Laboratory data

Experiments find that LiGaO2 (constant stress, along b, 298 K) has a static permittivity of 6. Experiments find that PbCO3 (289 K) has a static permittivity of 18.1. Experiment gives Al2O3 (ceramic, 99% Al2O3 ceramic, at 1 MHz) a static permittivity of 9.8. Experiments find that CaLa4Ti5O17 (ceramic, layered perovskite, n = 5, at 3.67 GHz) has a static permittivity of 55.2. Experiment gives Sm2BaCu0.5Zn0.5O5 (ceramic, microwave dielectric ceramic) a static permittivity of 13.4. Experiment gives Nd2BaZn0.5Cu0.5O5 (at microwave frequency) a static permittivity of 16.2. Experiments find that B4C (R-3m, rhombohedral) has a static permittivity of 10. Experiment gives BaSO4 (barite, at radio frequency, nine samples, along b) a static permittivity of 12.31. Experiments find that Bi6Zn2Ta4O21 (ceramic, β, monoclinic zirconolite, at 5.6 GHz) has a static permittivity of 61.5. Experiment gives SrTiO3 (cubic, at 10^2-10^5 Hz, 298 K) a static permittivity of 306. Experiment gives SrHfO3 (ceramic, at 1 MHz) a static permittivity of 31. Experiments find that CoNb2O6 (at 5-500 kHz, along b, 298 K) has a static permittivity of 21.4. Experiments find that BaTiO3 (ceramic, poled, perpendicular to poling axis, clamped (constant strain), low signal, 298 K) has a static permittivity of 1115. Experiment gives BaTiO3 (amorphous, film, at 1 kHz) a static permittivity of 17. Experiment gives SmAlO3 a static permittivity of 19. Experiment gives ZrO2 (film, vacuum evaporated, 298 K) a static permittivity of 25.